Measured properties

SiC (β, CVD pyrolytic) by measurement -> linear thermal expansion coefficient 2.9 10⁻⁶/K
Be (273 to 373 K) by measurement -> linear thermal expansion coefficient 12.3 10⁻⁶/K
MgAl2O4 (spinel, approximate) by measurement -> linear thermal expansion coefficient 8.4 10⁻⁶/K
LiAlSi4O10 (solid solution with quartz, mean linear) by measurement -> linear thermal expansion coefficient 0.3 10⁻⁶/K